Reported measurements

As measured, PrOs4Sb12 (onset, zero field) is found to have a superconducting temperature of 1.8 K.
SrTiO3 (perovskite, approximate, electron-doped or oxygen-deficient) was studied experimentally, and its superconducting temperature equals 0.3 K.
La1.8Sr0.2CuO4 (ceramic, approximate, fully oxidized, small unspecified oxygen deficiency) was studied experimentally, and its superconducting temperature equals 40 K.
As measured, HgBa2Ca3Cu4O10 (Hg-1234, nominal formula) is found to have a superconducting temperature of 123 K.
YBa2Cu3O6.97 (film, end of transition, onset 89 K, c-axis oriented laser-ablated film) was studied experimentally, and its superconducting temperature equals 86 K.
Bi2Sr2Ca2Cu3O10 (Bi2223, onset, transition width 5 K, 97% phase purity) was studied experimentally, and its superconducting temperature equals 110 K.
As measured, La1.92Sr0.08CuO4 is found to have a superconducting temperature of 27 K.
FeSe (monolayer, pairing temperature from gap closing, rotated domains on Nb:BaTiO3/KTaO3, electron-doped 0.12 e/Fe) was studied experimentally, and its superconducting temperature equals 70 K.